Table 2. Bandgap of some solids
Material	$E_g$ (eV)
FeSi	0.06
Nb5SiB2	0
SrZnSiSe4	1.93
IrSiY	0